{"formula": "SnSe (orthorhombic distorted rock-salt, indirect, 300 K)", "source": "lab-measured", "band gap [eV]": 0.9}